Forbidden gap
- PtZr: 0 eV
- Zr3Pb: 0 eV
- Ti0.75Zr0.25: 0 eV
- ZrSi: 0 eV
- ZrI2: 0.1 eV
- Zr2Co: 0 eV